formula & method & bulk modulus [GPa] \\
\hline
CdGeAs2 & experiment & 70 \\